Values from experiment

formula, source, Curie temperature [K]
PrFe0.8Ni0.2O2.8F0.2, experimental, 650